| formula | diffusion prefactor D0 [cm²/s], experimental |
|---|---|
| Cu (polycrystal, for Zn, 1163 to 1273 K) | 0.73 |
| Zr (for C, 1373 to 1873 K) | 0.0357 |
| TiAl (γ, Ti-(53-56) at.% Al, for Al) | 211 |
| Al (for He, 573 to 823 K) | 1000 |
| NaCl (vacancy-pair contribution, for Na, 943 to 1043 K) | 1100 |
| Fe (Im-3m, bcc, for Fe) | 2.76 |
| Ge (for Li, 773 to 1073 K) | 0.0091 |
| Si (approximate, neglects concentration effects, for B) | 2.62 |
| ZnS (for Au) | 3.13e-06 |
| Al0.514Ni0.486 (polycrystal, for In, 1273 to 1623 K) | 0.00129 |
| Pd (α, tritium, for T, 290 to 323 K) | 0.0105 |
| NaCl (saturation value, fully associated complexes, for Pb, 621 to 826 K) | 0.0175 |
| Ni0.717Sb0.283 (Fm-3m, β, DO3 (Fe3Si type), for Ni, 873 to 1273 K) | 0.00054 |
| Zr (polycrystal, β, for Mn, 1233 to 1433 K) | 0.0056 |
| Fe0.9062Si0.0938 (α, chemical interdiffusion, for Si, 1173 to 1373 K) | 1.62 |
| Ni0.514Co0.486 (for Ni, 1172 to 1465 K) | 0.21 |
| Ag0.956In0.044 (for Ag, 919 to 1161 K) | 0.358 |
| Fe (γ, for Pt, 1223 to 1533 K) | 1 |
| Fe0.05Ti0.95 (polycrystal, for Nb, 1123 to 1533 K) | 0.00182 |
| Mo (for Re) | 3.2 |
| Si (for C) | 1.9 |
| Ag0.958Sn0.042 (for Ag, 973 to 1103 K) | 0.225 |
| Pd (α, for H, 300 to 709 K) | 0.00494 |
| KAl3Si3O10(OH)2 (muscovite, for Ar) | 0.0004 |